Laboratory data

Q: What bond length has been measured for Cs3Bi2Br9 (terminal bond, for Bi-Br)?
A: 2.713 Å.

Task: give the experimental result for LaO (for La-O).
Answer: bond length 2.57 Å